Measured properties

In the laboratory, TiO2 (I41/amd, anatase) shows a unit cell of a = 3.78 Å, c = 9.51 Å.
In the laboratory, Mg2CaAl2Mn(PO4)4(OH)2(H2O)8 (whiteite-(CaMnMg), monoclinic) shows a unit cell of a = 14.84 Å, b = 6.98 Å, c = 10.11 Å.
According to lab measurements, ZrCr2 (P63/mmc, C14, unbaked) has a unit cell of a = 5.11 Å.
In the laboratory, NaBrO3 (powder, cubic, 301 K) shows a unit cell of a = 6.71 Å.
According to lab measurements, Cr2O3 (R-3c, corundum (Al2O3 type)) has a unit cell of a = 4.95 Å, c = 13.66 Å.
According to lab measurements, CaCu3Ti4O12 (Im-3, cubic perovskite-related) has a unit cell of a = 7.39 Å.
According to lab measurements, Ce (Im-3m, bcc, high-temperature phase) has a unit cell of a = 4.12 Å.
According to lab measurements, K2Mg(MoO4)2(H2O)2 (powder, triclinic) has a unit cell of a = 6.48 Å, b = 7.69 Å, c = 5.87 Å.
According to lab measurements, KZnBr3(H2O)2 (β) has a unit cell of a = 9.33 Å, b = 13.07 Å, c = 6.79 Å.
According to lab measurements, Cu(NH3)4SO4(H2O) has a unit cell of a = 7.08 Å, b = 12.02 Å, c = 10.66 Å.
According to lab measurements, Pb19Sb13S35Cl7 (ardaite) has a unit cell of c = 8.05 Å.
In the laboratory, Na2SO4 (thenardite) shows a unit cell of a = 9.77 Å, b = 12.31 Å, c = 5.86 Å.
According to lab measurements, Na3NbO4 (monoclinic) has a unit cell of b = 12.99 Å.
According to lab measurements, AgLiSO4 (high-temperature bcc, body-centred cubic anion lattice, 818 K) has a unit cell of a = 5.76 Å.
According to lab measurements, KB5O8 (α) has a unit cell of c = 21.74 Å.
In the laboratory, Ti0.445Co0.555 (cubic TiCo) shows a unit cell of a = 2.97 Å.